Measured properties

formula, source, density [g/cm³]
K2SO4 (specific gravity relative to water), measured, 2.66
UO3(H2O)2 (schoepite), measured, 4.83